{"formula": "Nb2O5 (powder, pseudohexagonal, mesoporous powder, 2.2 nm crystallite size, diffuse reflectance)", "source": "measured", "optical gap [eV]": 3.1}
{"formula": "GeTe2 (film, annealed at 160 °C, partly crystallised, Tauc plot)", "source": "measured", "optical gap [eV]": 0.81}
{"formula": "BiSCl (E perpendicular to c, in the basal plane)", "source": "measured", "optical gap [eV]": 1.93}
{"formula": "CeOs4As12 (filled skutterudite, optical)", "source": "measured", "optical gap [eV]": 0.05}
{"formula": "Bi2(Te0.60Se0.40)3 (film, 1.1e+19 carriers per cm³, n-type, not corrected for Burstein-Moss shift, FTIR transmission, 298 K)", "source": "measured", "optical gap [eV]": 0.32}
{"formula": "BiOCl (powder, undoped, crystallite size about 8 nm, UV-vis diffuse reflectance)", "source": "measured", "optical gap [eV]": 3.42}
{"formula": "TiO2 (I41/amd, film, anatase, sputtered coating annealed at 600 °C)", "source": "measured", "optical gap [eV]": 3.15}
{"formula": "TiO2 (amorphous, film, sputtered, as deposited, optical absorption edge)", "source": "measured", "optical gap [eV]": 3.65}
{"formula": "AlN (film, direct, sputtered at 20% nitrogen, Tauc plot, 298 K)", "source": "measured", "optical gap [eV]": 5.6}
{"formula": "SnO2 (film, direct, sprayed film, absorption edge plot)", "source": "measured", "optical gap [eV]": 4.2}
{"formula": "AgBiS2 (film, schapbachite, cubic, direct forbidden, annealed at 300 C, optical absorption)", "source": "measured", "optical gap [eV]": 0.96}
{"formula": "InGaZnO4 (amorphous, film, nominal target composition, film Zn content differs, Tauc plot, 298 K)", "source": "measured", "optical gap [eV]": 3.0}
{"formula": "MoSe2 (two-dimensional (atomically thin) crystal, not bulk)", "source": "measured", "optical gap [eV]": 1.7}
{"formula": "MoSe2 (monolayer, trigonal prismatic)", "source": "measured", "optical gap [eV]": 1.66}
{"formula": "MnPSe3 (rhombohedral)", "source": "measured", "optical gap [eV]": 2.5}
{"formula": "LaSF (tetragonal, PbFCl type, diffuse reflectance)", "source": "measured", "optical gap [eV]": 3.0}
{"formula": "Ti0.995Ta0.005O1.987N0.013 (I41/amd, film, anatase, sputtered, grown at 400 C)", "source": "measured", "optical gap [eV]": 3.16}
{"formula": "TeO2 (P41212, α)", "source": "measured", "optical gap [eV]": 3.75}
{"formula": "LiNbO3 (amorphous, film, laser-deposited in 0.06 mbar oxygen, target melt Li/Nb 1.2, optical absorption, 298 K)", "source": "measured", "optical gap [eV]": 3.6}
{"formula": "GeSe2 (amorphous)", "source": "measured", "optical gap [eV]": 2.25}
{"formula": "GaAs (film, 6.2e+19 carriers per cm³, p-type, heavily C-doped, absorption onset with Burstein-Moss shift, photoluminescence excitation)", "source": "measured", "optical gap [eV]": 1.4}
{"formula": "ZnO (P63mc, film, wurtzite, approximate, excitonic absorption edge, 50 nm layer between Zn0.6Mg0.4O barriers, optical transmittance, 298 K)", "source": "measured", "optical gap [eV]": 3.3}
{"formula": "TmTe (Fm-3m, optical determination)", "source": "measured", "optical gap [eV]": 0.32}
{"formula": "NiO (film, passive film, mobility gap)", "source": "measured", "optical gap [eV]": 3.43}
{"formula": "TiO2 (I41/amd, film, anatase, doped with 5.37 at% Mo, annealed at 400 °C)", "source": "measured", "optical gap [eV]": 3.11}
{"formula": "MoO3 (E parallel to c, optical absorption, along c, 298 K)", "source": "measured", "optical gap [eV]": 2.8}
{"formula": "CuInS2 (film, chalcopyrite, direct, sulfurised at 450 C, slightly In-rich, UV-vis Tauc plot, 298 K)", "source": "measured", "optical gap [eV]": 1.48}
{"formula": "ZnS (film, Mn-doped, direct, mixed zincblende-wurtzite, deposited at 350 C, Tauc plot)", "source": "measured", "optical gap [eV]": 3.47}
{"formula": "SbSBr (approximate, light absorption)", "source": "measured", "optical gap [eV]": 2.2}
{"formula": "Si6O3H6 (siloxene, planar, as prepared, approximate absorption edge, diffuse reflectance)", "source": "measured", "optical gap [eV]": 2.6}
{"formula": "MoBi2(Se0.5Te0.5)5 (film, rhombohedral, as deposited, nanocrystalline, near-stoichiometric)", "source": "measured", "optical gap [eV]": 1.57}
{"formula": "ZnGeP2 (I-42d, chalcopyrite, optical measurement)", "source": "measured", "optical gap [eV]": 2.2}